Laboratory data

By experiment, one obtains for Mo (bcc) a Young's modulus of 294 GPa.

Measurements on SiO2 (amorphous, fused silica) yield a Young's modulus of 74 GPa.

By experiment, one obtains for Ni (polycrystal, hard, 293 K) a Young's modulus of 219 GPa.

Measurements on Cu (conductor-grade copper, 293 K) yield a Young's modulus of 113 GPa.

By experiment, one obtains for B (fiber, along fiber axis) a Young's modulus of 380 GPa.

Measurements on Ti (polycrystal, hcp) yield a Young's modulus of 115 GPa.

By experiment, one obtains for AlCrNbSiTiVN6 (Fm-3m, film, NaCl type fcc, deposited at -100 V bias) a Young's modulus of 350 GPa.

By experiment, one obtains for Al2O3 (ceramic, sintered, 5% porosity) a Young's modulus of 365 GPa.